compound & method & static permittivity \\
\hline
Al2O3 (at 1 GHz, typical average value, 298 K) & experiment & 9 \\
CdTe (F-43m, zincblende) & experiment & 10.26 \\
GaAs (cubic, 298 K) & experiment & 12.5 \\
MgF2 (film, evaporated film) & experiment & 5 \\
TiO2 (P42/mnm, ceramic, rutile, microwave frequency, spark plasma sintered, re-oxidized) & experiment & 112.6 \\
PbZn0.25Mn0.25Nb0.5O3 (ceramic, cubic perovskite, approximate value, 373 K) & experiment & 450 \\
HfO2 (film) & experiment & 17.7 \\
Pr(Mg0.5Ti0.5)O3 (ceramic, microwave frequency) & experiment & 28 \\
ZnSe (cubic (-43m), clamped) & experiment & 9.1 \\
Pb0.4Ca0.6Zr0.4Fe0.3Nb0.3O3 (ceramic, at 4.2 GHz) & experiment & 84.7 \\
BeO (microwave substrate) & experiment & 6 \\
Ba5SrNb4TiO18 (ceramic, microwave) & experiment & 47.9 \\
KBr (at 100 kHz, 298 K) & experiment & 4.9 \\
NH4Br (solid, long-wave electrical value) & experiment & 6.98 \\
Al2O3 (film, sputtered) & experiment & 8 \\
NdTi0.5W0.5O4 (ceramic, scheelite, microwave frequency) & experiment & 21.3 \\